Experiments find that Au (fcc, self-diffusion, for Au) has an activation energy of diffusion of 1.76 eV. Experiments find that Si (for In, along [111], 1378 to 1633 K) has an activation energy of diffusion of 3.9 eV.